Experimental results

Q: What bond length has been measured for Nd (h.c.p. (c = 11.799 A), below 862 C, for Nd-Nd, 298 K)?
A: 3.63 Å.

Task: give the experimental result for HgCr2S4 (Fd-3m, spinel, for Cr-S).
Answer: bond length 2.415 Å